[experimental] CuNH4(PO3)3: unit cell = a = 5.18 Å, b = 11.54 Å, c = 13.06 Å
[experimental] RbVF4 (α, tetragonal, 298 K): unit cell = a = 7.6 Å
[experimental] TmGaCuO4 (R-3m, (1,1)-type): unit cell = a = 3.47 Å, c = 24.16 Å
[experimental] LuAlZn7O10 (R-3m, (1,7)-type): unit cell = a = 3.29 Å, c = 71.54 Å
[experimental] ErGaO3 (orthorhombic): unit cell = a = 5.24 Å, b = 5.53 Å, c = 7.52 Å
[experimental] LiVO2 (layered): unit cell = a = 2.84 Å, c = 14.75 Å
[experimental] CdS (P63mc, wurtzite, 298 K): unit cell = a = 4.14 Å
[experimental] Ga2Te3 (F-43m, disordered zincblende): unit cell = a = 5.91 Å
[experimental] Pt2Si (P-62m, C22): unit cell = a = 6.53 Å, c = 3.6 Å
[experimental] Cu6GeWS8 (catamarcaite, hexagonal): unit cell = a = 7.52 Å, c = 12.39 Å
[experimental] GeSe (Fm-3m, NaCl type, 924 K): unit cell = a = 5.73 Å
[experimental] Rb2Mo6Se6 (P63/m): unit cell = a = 9.24 Å